Values from experiment

In the laboratory, K2PbCu(NO2)6 (for Cu-N) shows a bond length of 2.1 Å.
According to lab measurements, Li5Sn2 (R-3m, for Sn-Sn) has a bond length of 2.9 Å.